Experimental results

- Sn20.5As22I8 (298 K): thermal conductivity (experimental) 0.5 W/(m K)
- SiC (ceramic): thermal conductivity (experimental) 268 W/(m K)
- Ba8Ga16Sn30 (I-43m, type VIII clathrate, 300 K): thermal conductivity (experimental) 0.7 W/(m K)
- NaCl (from a melt, 83 K): thermal conductivity (experimental) 34.3 W/(m K)
- Al6Si2O13 (mullite): thermal conductivity (experimental) 5.9 W/(m K)
- Li (298 K): thermal conductivity (experimental) 76 W/(m K)
- B (polycrystal, 80 K): thermal conductivity (experimental) 260 W/(m K)
- CaO (ceramic, sintered, 5-10% porosity, 373 K): thermal conductivity (experimental) 13.8 W/(m K)